As measured, Ir (273 K) is found to have a density of 22 g/cm³.
As measured, Zn(HSeO3)2(H2O)2 (directly measured density) is found to have a density of 3.2 g/cm³.
ZnFe2O4 (spinel) was studied experimentally, and its density equals 5.4 g/cm³.
As measured, Sn2P2S6 (monoclinic, calculated from X-ray cell) is found to have a density of 3.6 g/cm³.
Sb (metallic) was studied experimentally, and its density equals 6.6 g/cm³.
As measured, B2O3 (298 K) is found to have a density of 2.5 g/cm³.
As measured, HfO2 is found to have a density of 10 g/cm³.
Al (fcc, 99.996% purity, 293 K) was studied experimentally, and its density equals 2.7 g/cm³.
Be3Al2Si6O18 (beryl, hydrothermal synthetic emerald, Cr-doped) was studied experimentally, and its density equals 2.7 g/cm³.
Ni3S4 (Fd-3m, polydymite, calculated from cell constant and ideal composition) was studied experimentally, and its density equals 4.8 g/cm³.
ThS (cubic) was studied experimentally, and its density equals 9.6 g/cm³.
As measured, Np (γ, bcc, 873 K) is found to have a density of 18 g/cm³.
Tl5Sb5As8S22 (P21/c, rebulite, calculated from X-ray cell) was studied experimentally, and its density equals 4.9 g/cm³.
PbSO4 (anglesite, given as specific gravity) was studied experimentally, and its density equals 6.3 g/cm³.
Ba(NH2)2 was studied experimentally, and its density equals 3.4 g/cm³.
As measured, Mn9Mg4Zn2As2Si2O17(OH)14 (R-3c, mcgovernite, measured specific gravity) is found to have a density of 3.7 g/cm³.